- GaAs (low-field, very pure material, approximate, 300 K): electron mobility (lab-measured) 8500 cm²/(V s)